Table 1. Band gap of some solids
Material	E_g (eV)
AgSbO3 (ilmenite)	2.4
In2Ge2O7	4.43